Researchers measured Fe (calorimetric) and found that its Debye temperature is 434 K.

When Cu2O (cubic) is measured, the Debye temperature is 188 K.

When Te (low-temperature limit, approximate) is measured, the Debye temperature is 153 K.

Researchers measured Ar (solid, calorimetric) and found that its Debye temperature is 84 K.

When Ar (solid, for T near half the Debye temperature, calorimetric) is measured, the Debye temperature is 90 K.

When NaCl (representative value) is measured, the Debye temperature is 281 K.

When Ga (orthorhombic, approximate) is measured, the Debye temperature is 317 K.

Researchers measured Cu0.83Pd0.17 (Fm-3m, disordered fcc (A1), calorimetric) and found that its Debye temperature is 327 K.